Q: What superconducting temperature has been measured for HgBa2CuO4 (Hg-1201, underdoped)?
A: 79 K.

Q: What superconducting temperature has been measured for MoC?
A: 14 K.

Task: give the experimental result for Ca0.89Na0.11FFeAs (P4/nmm, ZrCuSiAs type, from resistivity and magnetization).
Answer: superconducting temperature 34 K

Q: What superconducting temperature has been measured for YBa2Cu3O7 (ceramic, zero resistance, oxygen content 7-δ)?
A: 90 K.

Q: What superconducting temperature has been measured for CsRb2C60 (fcc, diamagnetic onset)?
A: 31 K.

Task: give the experimental result for HgBa2CaCu2O6 (with unspecified excess oxygen).
Answer: superconducting temperature 120 K

Task: give the experimental result for Bi2Sr2CaCu2O8 (film, Bi-2212, zero resistance, thick film on Ag-alloy tape, post-annealed in flowing Ar).
Answer: superconducting temperature 86 K

Q: What superconducting temperature has been measured for ZrN?
A: 11 K.

Task: give the experimental result for Cd (P63/mmc, close-packed hexagonal).
Answer: superconducting temperature 0.54 K

Q: What superconducting temperature has been measured for Hg0.8Mn0.2Ba2CuO4.2 (1201, midpoint, as synthesised)?
A: 90 K.

Task: give the experimental result for V3Ga.
Answer: superconducting temperature 14 K

Q: What superconducting temperature has been measured for V3Ga (Pm-3n, A15)?
A: 14 K.

Task: give the experimental result for Bi2Sr2Ca2Cu3O10 (film, 2223, zero resistance, sputtered at 800 C and annealed).
Answer: superconducting temperature 104 K

Q: What superconducting temperature has been measured for Nb3Sn (Pm-3n, film, A15, tin vapor diffusion film on Nb)?
A: 18 K.

Task: give the experimental result for Ta5Mo35W5Re35Ru20 (σ).
Answer: superconducting temperature 6.3 K

Task: give the experimental result for NbN (film, sputtered on (100) MgO at 250-300 C).
Answer: superconducting temperature 17 K